[experimental] NaOH (β): melting point = 593 K
[experimental] Cu2ZnSnSe4: melting point = 1074 K